Values from experiment

formula, source, thermal conductivity [W/(m K)]
"Au (99.999% pure, 573 K)", experimental, 305
Rh (800 K), experimental, 127
"Al (at either 0 C or 20 C, 273 to 293 K)", experimental, 226
"NaCl (rock salt, 373 K)", experimental, 4.849
"Si (fcc, 298 K)", experimental, 148
Ga2Se3 (298 K), experimental, 0.5
"Al2O3 (ceramic, 99.5% alumina)", experimental, 32
"VN (Fm-3m, NaCl type)", experimental, 13.6
Si3N4 (400 K), experimental, 13.8
Zr3Al, experimental, 15.1
SrZrO3 (573 K), experimental, 2.9
"CoF2 (rod axis 26 degrees from c-axis, 150 K)", experimental, 15.5